Experimental results

| formula | superconducting temperature [K], measured |
|---|---|
| NbN | 17 |
| PdTe2 (C6) | 1.7 |
| Ti0.4V0.5Mo0.1 | 6.2 |
| HoMo6S8 (zero field, reentrant) | 1.3 |
| Sr2RuO4 (n = 1 Ruddlesden-Popper, clean limit) | 1.5 |
| Pb0.45Bi0.55 (amorphous) | 7 |
| Hg0.6Ti0.4Ba2Ca2Cu3O8.4 (1223, as synthesised, midpoint, nominal composition) | 124 |
| ErRh4B4 (superconductivity lost below 0.9 K) | 8.5 |